Reported measurements

compound & method & unit cell \\
\hline
W (Pm-3n, β, A15) & experiment & a = 5.05 Å \\
Zn2TiO4 (α) & experiment & a = 6.005 Å, c = 8.415 Å \\
Dy2O3 (Ia-3, D5_3 (bixbyite type)) & experiment & a = 10.65 Å \\
CaH2 (PbCl2 type) & experiment & a = 5.948 Å, b = 3.607 Å, c = 6.852 Å \\
MgAl2O4 (Fd-3m, powder, spinel, quenched from 1273 K, 294 K) & experiment & a = 8.083 Å \\
Bi2Sr2Ca2Cu3O10 (Bi-2223, pseudo-tetragonal cell, approximate; pseudo-tetragonal subcell) & experiment & a = 3.8 Å \\
Cu5FeS4 (powder, high-temperature cubic bornite, high-temperature form) & experiment & a = 5.47 Å \\
Mg2MnO2(BO3) (pinakiolite) & experiment & a = 21.79 Å, b = 5.977 Å, c = 5.341 Å \\
Bi2Te3 (film, rhombohedral, 298 K) & experiment & a = 4.396 Å, c = 30.308 Å \\
PbTiS3 (tetragonal) & experiment & a = 4.11 Å \\
NaWO3 (Pm-3m, perovskite) & experiment & a = 3.83 Å \\
AmF3 (P63/mmc, LaF3 type (tysonite)) & experiment & a = 4.067 Å, c = 7.225 Å \\
MnSiO3 (β) & experiment & a = 16.06 Å, b = 7.11 Å, c = 13.68 Å \\
Fe8O8(OH)6SO4 (schwertmannite, poorly crystalline, hydrated, variable sulfate) & experiment & a = 10.66 Å, c = 6.04 Å \\
AmI3 (PuBr3 type) & experiment & a = 4.31 Å, b = 14 Å, c = 9.9 Å \\
La2(Li0.5Co0.5)O4 (I4/mmm, K2NiF4 type) & experiment & a = 3.77 Å, c = 12.58 Å \\